Ba0.94Ca0.06Ti0.93Hf0.07O3 (ceramic, rhombohedral-orthorhombic phase boundary) by measurement -> ferroelectric Curie temperature 98 °C
NaNH4SO4(H2O)2 (lecontite) by measurement -> ferroelectric Curie temperature -172 °C
KTa0.65Nb0.35O3 (approximate, flux grown) by measurement -> ferroelectric Curie temperature 10 °C
LiNbO3 (near-stoichiometric) by measurement -> ferroelectric Curie temperature 1200 °C
LiTaO3 (listed as phase transition) by measurement -> ferroelectric Curie temperature 665 °C
(PbFe0.5Nb0.5O3)0.53(PbFe0.6667W0.3333O3)0.30(PbMg0.3333Nb0.6667O3)0.17(PbTiO3)0.055 (ceramic, perovskite, with 0.2 wt% Mn oxide) by measurement -> ferroelectric Curie temperature 43 °C
KNbO3 (cubic to tetragonal transition) by measurement -> ferroelectric Curie temperature 435 °C
BaTiO3 (ceramic, undoped) by measurement -> ferroelectric Curie temperature 120 °C